Laboratory data

Measurements on La2S3 (I41/acd, β, direct) yield an optical gap of 2.58 eV. Measurements on ZnO (P63mc, film, wurtzite, annealed nanorod film on plain glass, 1 M NH4OH bath, UV-Vis reflectance Tauc plot) yield an optical gap of 3.32 eV. By experiment, one obtains for CsCl an optical gap of 7.7 eV. Measurements on TiO2 (I41/amd, anatase, labelled indirect, along c) yield an optical gap of 3.46 eV.